Laboratory data

ZnFe2(OH)2(AsO4)2(H2O)4 (at 589 nm, greatest principal value) by measurement -> refractive index 1.798
Ca3Al2(SiO4)3 (Ia-3d, at 589 nm, grossular (tsavolite), mean, natural gem, Cr/V-coloured) by measurement -> refractive index 1.74